| formula | transition pressure [GPa], lab-measured |
|---|---|
| Tb (hR24, to mS4) | 51 |
| MnWO4 (P2/c, wolframite, to triclinic distorted wolframite; onset on compression, neon medium) | 25.7 |
| Yb (cF4 (Cu type), to hP3 (Nd type), 298 K) | 98 |
| SrF2 (Pnma, orthorhombic α, reverse transition to cubic fluorite β phase, decreasing pressure (hysteresis), 300 K) | 1.7 |